Values from experiment

formula	elastic constant C55 (lab-measured) [GPa]
Al2SiO5 (andalusite)	87.8
RbTiOPO4 (orthorhombic)	40
U (α, 298 K)	73.42
S (α-S)	4.28